According to lab measurements, Nd2Co12Si2B (4.2 K) has a saturation moment per atom of 1.02 μB.
According to lab measurements, Co (film, 21 Å film between Pd layers) has a saturation moment per atom of 1.84 μB.
In the laboratory, MnNiSi0.3Ge0.7 (at 20 kOe, 300 K) shows a saturation moment per atom of 0.77 μB.
According to lab measurements, Fe0.2Ni0.8 has a saturation moment per atom of 1.04 μB.
According to lab measurements, Gd3Fe28.0Cr1.0H4.2 (C2/m, powder, 4.2 K) has a saturation moment per atom of 1.04 μB.
In the laboratory, EuO (Fm-3m, NaCl type, 0 K) shows a saturation moment per atom of 3.5 μB.
According to lab measurements, Co2VGa (at 4.2 or 5 K) has a saturation moment per atom of 0.487 μB.
According to lab measurements, Zn0.95Co0.05O (film) has a saturation moment per atom of 0.065 μB.
According to lab measurements, Ni0.9Ti0.1Fe2O4 (Fd-3m, spinel, 10 K) has a saturation moment per atom of 0.2837 μB.
According to lab measurements, Fe3O4 (Fd-3m, spinel, from saturation magnetisation) has a saturation moment per atom of 0.6 μB.
In the laboratory, Gd2Co7 (amorphous, film, 4.2 K) shows a saturation moment per atom of 0.467 μB.
According to lab measurements, Fe2O3 (γ, 4.2 K) has a saturation moment per atom of 0.472 μB.
According to lab measurements, ErAl2 (along [111]) has a saturation moment per atom of 2.6 μB.
According to lab measurements, Ni0.8Fe0.2 (fcc, spontaneous magnetization at 124 K, 124 K) has a saturation moment per atom of 1.1 μB.
In the laboratory, Fe0.919Pt0.081 (extrapolated to 0 K) shows a saturation moment per atom of 2.36 μB.
According to lab measurements, EuSe has a saturation moment per atom of 3.38 μB.